{"formula": "FeNbO4 (P2/c, monoclinic)", "source": "experimental", "magnetic order": "antiferromagnetic"}
{"formula": "NaCoF3 (Pnma, GdFeO3 type, G-type, weak ferromagnetism from canting)", "source": "experimental", "magnetic order": "antiferromagnetic"}
{"formula": "LaMnO3 (Pnma, orthorhombic, noncollinear, weak spontaneous moment)", "source": "experimental", "magnetic order": "antiferromagnetic"}
{"formula": "CoS2 (Pa-3, C2)", "source": "experimental", "magnetic order": "ferromagnetic"}
{"formula": "Gd3Rh2 (polycrystal, tetragonal Y3Rh2 type)", "source": "experimental", "magnetic order": "ferromagnetic"}
{"formula": "Tm (P63/mmc, hcp, antiphase layer sequence, 4.2 K)", "source": "experimental", "magnetic order": "ferrimagnetic"}
{"formula": "RbFeBr3 (triangular spin structure below TN2)", "source": "experimental", "magnetic order": "antiferromagnetic"}
{"formula": "NaFeO2 (α, delafossite type)", "source": "experimental", "magnetic order": "antiferromagnetic"}
{"formula": "Sm (R-3m, Sm-type (nine-layer))", "source": "experimental", "magnetic order": "antiferromagnetic"}
{"formula": "NiO (rock-salt)", "source": "experimental", "magnetic order": "antiferromagnetic"}
{"formula": "GdCo4B4", "source": "experimental", "magnetic order": "antiferromagnetic"}
{"formula": "Mn3GaN (spin-glass behaviour below 160 K)", "source": "experimental", "magnetic order": "antiferromagnetic"}
{"formula": "FeGeO3 (C2/c, clinopyroxene)", "source": "experimental", "magnetic order": "antiferromagnetic"}
{"formula": "MnCO3 (canted, weak spontaneous magnetisation below Néel temperature)", "source": "experimental", "magnetic order": "antiferromagnetic"}
{"formula": "LaTiO3 (orthorhombic perovskite, weak canted-spin ferromagnetic component)", "source": "experimental", "magnetic order": "antiferromagnetic"}
{"formula": "NdCrO3", "source": "experimental", "magnetic order": "antiferromagnetic"}
{"formula": "CePt4Ge10.1Sb1.9 (Im-3, skutterudite)", "source": "experimental", "magnetic order": "antiferromagnetic"}
{"formula": "Pb(Fe0.6667W0.3333)O3 (perovskite, G-type)", "source": "experimental", "magnetic order": "antiferromagnetic"}
{"formula": "Ce(Os0.98Re0.02)2Al10", "source": "experimental", "magnetic order": "antiferromagnetic"}
{"formula": "NaV2O4 (polycrystal, calcium ferrite type)", "source": "experimental", "magnetic order": "antiferromagnetic"}
{"formula": "La0.75Ca0.25MnO3 (powder, orthorhombically distorted perovskite)", "source": "experimental", "magnetic order": "ferromagnetic"}
{"formula": "BiFeO3 (R3c, rhombohedral, spiral spin structure, slightly canted)", "source": "experimental", "magnetic order": "antiferromagnetic"}
{"formula": "FeS (P63/mmc, NiAs type)", "source": "experimental", "magnetic order": "antiferromagnetic"}
{"formula": "EuFeWO6 (Pna21, Fe moments; Eu paramagnetic down to 2 K)", "source": "experimental", "magnetic order": "antiferromagnetic"}